## Ag (for Tl)
Measured results
activation energy of diffusion: 38 kcal/mol

## SiO2 (amorphous, for Ne)
Measured results
activation energy of diffusion: 11 kcal/mol

## Ti (polycrystal, β, low-activation-energy term of two-exponential fit, for Mo, 1173 to 1923 K)
Measured results
activation energy of diffusion: 37 kcal/mol

## ZnSb (for Sb, 588 to 673 K)
Measured results
activation energy of diffusion: 4.6 kcal/mol

## Ni0.957Co0.043 (for Ni, 1486 to 1641 K)
Measured results
activation energy of diffusion: 68 kcal/mol

## KMg3(AlSi3O10)(OH)2 (phlogopite, radiogenic argon release, for Ar)
Measured results
activation energy of diffusion: 67 kcal/mol

## Al (polycrystal, for Pr, 793 to 903 K)
Measured results
activation energy of diffusion: 22 kcal/mol

## CaF2 (for Ar, 1073 to 1573 K)
Measured results
activation energy of diffusion: 67 kcal/mol

## Au0.98Ni0.02 (chemical interdiffusion, for Ni, 1123 to 1248 K)
Measured results
activation energy of diffusion: 41 kcal/mol

## Ti0.9V0.1 (polycrystal, for U, 1173 to 1673 K)
Measured results
activation energy of diffusion: 44 kcal/mol

## Cu (Fm-3m, fcc, for H, 723 to 1188 K)
Measured results
activation energy of diffusion: 9.3 kcal/mol

## Co0.726Ni0.274 (for Co, 1436 to 1666 K)
Measured results
activation energy of diffusion: 65 kcal/mol

## Ti (polycrystal, β, lower-energy term of two, for Mo, 1173 to 1873 K)
Measured results
activation energy of diffusion: 43 kcal/mol

## Ag0.513Mg0.487 (for Ag, 773 to 973 K)
Measured results
activation energy of diffusion: 40 kcal/mol

## Ag0.953In0.047 (for In)
Measured results
activation energy of diffusion: 40 kcal/mol

## Fe (for Fe)
Measured results
activation energy of diffusion: 64 kcal/mol